Values from experiment

composition	diffusion prefactor D0 (measured) [cm²/s]
Si (intrinsic, implanted or low-concentration predeposited source, for As)	23
Nb (polycrystal, for Mo, 1998 to 2455 K)	92
Si (for O, along [111], 1573 K)	0.21
Ag (Fm-3m, fcc, second term of two-exponential fit, for Ag, 550 to 1228 K)	15
Si (dilute, for Al)	1.4
Co60Fe15V25 (polycrystal, for Co, 1277 to 1570 K)	10
Si (dilute, below 1700 K, for Li)	0.0023
Ti (β, chemical diffusion, 90-95 at% Ti, for Co, 973 to 1123 K)	67
Nb (first term of two-exponential fit, for Nb, 1354 to 2690 K)	0.015
C (Fd-3m, diamond, effective, trap-limited, deuterium from microwave plasma, 8e19 cm-3 boron, homoepitaxial, for H)	3.5e-05
Gd2O3 (for O, 1013 to 1273 K)	0.00059
ZnS (below 940 C, for Zn)	0.0003
GaP (diffusion from A face, for Au, 1323 to 1523 K)	8
GaAs (F-43m, zinc blende, for Se, 1298 to 1473 K)	3000
Fe (polycrystal, α, paramagnetic, for Au, 1073 to 1173 K)	31
Fe (γ, dilute solution, for Ni, 1223 to 1673 K)	0.016
U (polycrystal, alpha, for U, 853 to 923 K)	0.002
Si (vacancy mechanism term, dominant below 900 C, for Si)	0.0023
Th (Im-3m, β, bcc (A2), for Th)	0.5
Zr (Im-3m, β (bcc), low-temperature term of two-exponential fit, for Zr)	8.5e-05
Mg1.86Fe0.14SiO4 (olivine, Fe-Mg interdiffusion, for Fe, along c, 1473 to 1673 K)	0.02
Mo (for W)	3.2
SiC (for Ga)	0.17
Ni52.0Al48.0 (Pm-3m, B2, for In)	9.8
Fe (α, for P, 1078 to 1153 K)	290
Si (neutral-defect term of the doping-dependent diffusivity, for As)	0.066
Fe (α, for Fe)	2
Cu0.983In0.017 (polycrystal, for Cu, 1005 to 1145 K)	0.2
AgCl (for Ag)	1.5
U (Im-3m, γ, for Mn, 1053 to 1353 K)	0.00018
Ta (bcc, below -75 C, small H concentration, for H)	2e-06
FeTiO3 (ilmenite, implanted 4He, for He, 1273 K)	4.97e-11